Experimental results

According to lab measurements, Ir (conductivity, rounded to integer) has a resistivity of 5 μΩ cm.
According to lab measurements, Pt0.9493Ir0.0507 (polycrystal, annealed) has a resistivity of 19 μΩ cm.
In the laboratory, Sn (Fd-3m, grey tin (α), electrical conductivity of thin filaments, intrinsic conduction range, 273 K) shows a resistivity of 444 μΩ cm.
According to lab measurements, Pd (wrought metal, 293 K) has a resistivity of 10.8 μΩ cm.
According to lab measurements, Cd (hcp) has a resistivity of 6.8 μΩ cm.
According to lab measurements, Cd (291 K) has a resistivity of 7.547 μΩ cm.
In the laboratory, W (film, sputtered 500 A thick film, annealed at 800 C, thin-film effect) shows a resistivity of 40 μΩ cm.
According to lab measurements, Co (1600 K) has a resistivity of 96 μΩ cm.
In the laboratory, YB6 (ceramic, hot-pressed, extrapolated to zero porosity, 298 K) shows a resistivity of 20 μΩ cm.
In the laboratory, Hg (solid, along c, 200 K) shows a resistivity of 14.82 μΩ cm.
In the laboratory, Na (conductivity, 273 K) shows a resistivity of 4.48 μΩ cm.
In the laboratory, Cu (273.15 K) shows a resistivity of 1.545 μΩ cm.
According to lab measurements, Mo (1373 K) has a resistivity of 34.5 μΩ cm.
According to lab measurements, Ta (bcc, bulk) has a resistivity of 13 μΩ cm.
According to lab measurements, Pt (77 K) has a resistivity of 1.74 μΩ cm.
According to lab measurements, LiAl (Fd-3m, NaTl type, approximate value) has a resistivity of 10 μΩ cm.
According to lab measurements, VC (cubic) has a resistivity of 98 μΩ cm.
According to lab measurements, C (graphite, along c) has a resistivity of 5000 μΩ cm.
In the laboratory, Tb (electrical conductivity, 298 K) shows a resistivity of 110 μΩ cm.
According to lab measurements, Zn (trace Fe, 465 K) has a resistivity of 10.37 μΩ cm.
In the laboratory, Ni (fcc, 293 K) shows a resistivity of 6.9 μΩ cm.
In the laboratory, Pt0.779Rh0.221 (polycrystal, annealed wire, 293 K) shows a resistivity of 20.3 μΩ cm.
In the laboratory, Mo2C (orthorhombic) shows a resistivity of 57 μΩ cm.
In the laboratory, Zr (P63/mmc, α (hcp), 1135 K) shows a resistivity of 129 μΩ cm.
According to lab measurements, Cr2N (P63/mmc, Fe2N type) has a resistivity of 76 μΩ cm.
According to lab measurements, Cu0.91Ge0.09 (annealed at 890 C for 24 h, 273 K) has a resistivity of 26.54 μΩ cm.
According to lab measurements, Ni0.81Fe0.19 (demagnetized state, 298 K) has a resistivity of 22 μΩ cm.
According to lab measurements, WTe2 (298 K) has a resistivity of 2870 μΩ cm.
In the laboratory, Ir (fcc) shows a resistivity of 5.8 μΩ cm.
In the laboratory, Al (given as conductivity) shows a resistivity of 2.78 μΩ cm.
In the laboratory, Cu0.890Al0.110 (5 wt% Al, 350 K) shows a resistivity of 10.2 μΩ cm.
According to lab measurements, Cu0.989Ni0.011 (350 K) has a resistivity of 3.27 μΩ cm.